## Fe3O4 (magnetite, approximate mean over temperature range, along [100], 120 to 298 K)
Measured results
saturation magnetostriction: -20 10⁻⁶

## Ho3Fe5O12 (Ia-3d, garnet, along [100], 196 K)
Measured results
saturation magnetostriction: -11 10⁻⁶

## MnFe2O4 (spinel, depends on degree of inversion)
Measured results
saturation magnetostriction: -5 10⁻⁶

## Mn0.6Zn0.1Fe2.1O4 (along [111], 300 K)
Measured results
saturation magnetostriction: 14 10⁻⁶